Laboratory data

In the laboratory, MgO ((111) face, liquid metal, from contact angle, with Sn, 873 K) shows a work of adhesion of 0.084 J/m².

In the laboratory, SiO2 (liquid metal, in Ar, with Ni, 1753 K) shows a work of adhesion of 0.942 J/m².

In the laboratory, MgO (film, (100) face, solid Cu film, assumes film roughness factor 1.14, with Cu, 298 K) shows a work of adhesion of 1.92 J/m².

According to lab measurements, C (diamond, liquid alloy, with Cu0.872Ti0.128, 1423 K) has a work of adhesion of 2.66 J/m².

In the laboratory, C (graphite, liquid alloy, with Cu0.898Cr0.102, 1523 K) shows a work of adhesion of 2.62 J/m².

According to lab measurements, BN (cubic, liquid metal, with Si, 1773 K) has a work of adhesion of 0.855 J/m².

According to lab measurements, Al2O3 (liquid metal, with Ga) has a work of adhesion of 0.345 J/m².

In the laboratory, Al2O3 (polycrystal, sintered at 1000 C in H2, with Fe) shows a work of adhesion of 0.81 J/m².

In the laboratory, Al2O3 (liquid Cu containing 10^-6 at.% oxygen, with Cu) shows a work of adhesion of 0.4 J/m².

In the laboratory, C (graphite, liquid metal, with Sb, 1173 K) shows a work of adhesion of 0.085 J/m².

In the laboratory, SiO2 (liquid metal, with Cu, 1423 K) shows a work of adhesion of 0.5 J/m².

According to lab measurements, C (graphite, liquid metal, with Bi, 1073 K) has a work of adhesion of 0.095 J/m².